According to lab measurements, Cs (Im-3m, bcc, 273 K) has a Seebeck coefficient of -0.8 μV/K.
In the laboratory, CeSi shows a Seebeck coefficient of 3 μV/K.